Laboratory data

Task: give the experimental result for HgBa2CuO4 (Hg-1201, optimally doped).
Answer: superconducting temperature 95.6 K

Task: give the experimental result for Nb (bcc).
Answer: superconducting temperature 9.46 K

Task: give the experimental result for Tl2(Ba0.85Sr0.15)2Ca2Cu3O10 (I4/mmm, ceramic, Tl-2223, zero resistivity; nominal formula, Tl content 1.78).
Answer: superconducting temperature 110 K

Task: give the experimental result for PbMo6S8 (Chevrel).
Answer: superconducting temperature 12.6 K

Q: What superconducting temperature has been measured for La1.86Sr0.14CuO4?
A: 37 K.

Task: give the experimental result for Tl0.5Pb0.5Sr2Ca2Cu3O9.
Answer: superconducting temperature 124 K

Q: What superconducting temperature has been measured for NiBi3?
A: 4.06 K.

Task: give the experimental result for Tl0.87Ba1.5La0.5CuO4.61 (polycrystal, after O2 annealing at 350 C).
Answer: superconducting temperature 36 K

Task: give the experimental result for OsTa (A12).
Answer: superconducting temperature 1.95 K

Task: give the experimental result for Ca5C60 (Pa-3, sc).
Answer: superconducting temperature 8.4 K

Q: What superconducting temperature has been measured for YBa2Cu3O6.995?
A: 89 K.

Task: give the experimental result for Bi2Sr2Ca2Cu3O10 (film, Bi-2223, zero resistance).
Answer: superconducting temperature 86 K

Q: What superconducting temperature has been measured for K0.58Fe1.56Se2?
A: 31.9 K.

Q: What superconducting temperature has been measured for NbN0.761 (43.2 at.% N, nitrided wire)?
A: 13.6 K.

Q: What superconducting temperature has been measured for Nb3Sn (representative value, depends on fabrication)?
A: 18 K.

Q: What superconducting temperature has been measured for Nb0.62Pt0.38 (P42/mnm, CrFe type (tP30))?
A: 4.01 K.